Experimental results

NaI by measurement -> melting point 651 °C
Cu2O by measurement -> melting point 1222 °C
Al (approximate, 99% Al) by measurement -> melting point 660 °C
SrBr2 by measurement -> melting point 630 °C